In the laboratory, GaAs ((110) face, n-type, air-exposed surface, before annealing, with Cr) shows a Schottky barrier for electrons of 0.68 eV.
According to lab measurements, GaAs ((100) face, n-type, about 100 A Te interlayer, with Au) has a Schottky barrier for electrons of 0.78 eV.
According to lab measurements, GaN (film, 5e+17 carriers per cm³, sputtered Cu, corrected for ideality factor 1.2, with Cu, 298 K) has a Schottky barrier for electrons of 1.35 eV.
In the laboratory, Ge (n-type, with Pb) shows a Schottky barrier for electrons of 0.51 eV.
In the laboratory, Si (n-type, amorphous alloy contact, as-sputtered, with Mo58Ni42) shows a Schottky barrier for electrons of 0.68 eV.
According to lab measurements, CdS (with Pd, 300 K) has a Schottky barrier for electrons of 0.62 eV.
In the laboratory, SiC (P63mc, (000-1) face, 4H, C face, zero-field barrier, with Ni) shows a Schottky barrier for electrons of 1.55 eV.
According to lab measurements, Si ((001) face, n-type, laterally homogeneous contact, with CrSi2) has a Schottky barrier for electrons of 0.66 eV.
According to lab measurements, Si ((111) face, n-type, polycrystalline contact, with Zn) has a Schottky barrier for electrons of 0.75 eV.
In the laboratory, GaAs (n-type, higher-barrier phase of inhomogeneous contact, etched surface with native oxide, with Al) shows a Schottky barrier for electrons of 0.9 eV.
According to lab measurements, Si (n-type, highest reported value, with Pd, 300 K) has a Schottky barrier for electrons of 0.8 eV.
According to lab measurements, ZnO (n-type, highest reported value, with In, 300 K) has a Schottky barrier for electrons of 0.3 eV.
According to lab measurements, Si ((111) face, n-type, not corrected for image-force lowering, with ErSi2) has a Schottky barrier for electrons of 0.29 eV.
In the laboratory, AlAs (with Au, 300 K) shows a Schottky barrier for electrons of 1.2 eV.
In the laboratory, GaAs ((100) face, n-type, 22 A Te interlayer, with Al) shows a Schottky barrier for electrons of 0.5 eV.
According to lab measurements, GaAs (film, MOCVD-grown epilayer, with Pt) has a Schottky barrier for electrons of 0.95 eV.
In the laboratory, Si ((100) face, n-type, with Pt2Si3) shows a Schottky barrier for electrons of 0.74 eV.
In the laboratory, GaP ((111) face, n-type, chemically etched surface, with Cr, 300 K) shows a Schottky barrier for electrons of 1.19 eV.
According to lab measurements, Si ((100) face, n-type, selenium monolayer-passivated surface, with Al) has a Schottky barrier for electrons of 0.08 eV.
In the laboratory, Si (n-type, with Ti, 300 K) shows a Schottky barrier for electrons of 0.6 eV.
According to lab measurements, GaN (n-type, chemically cleaned, air-exposed, with Cr) has a Schottky barrier for electrons of 0.58 eV.
According to lab measurements, Si (with Ga) has a Schottky barrier for electrons of 0.72 eV.
In the laboratory, ZnS (vacuum-cleaved surface, with Cu, 298 K) shows a Schottky barrier for electrons of 1.75 eV.
According to lab measurements, Si (n-type, with Pd) has a Schottky barrier for electrons of 0.77 eV.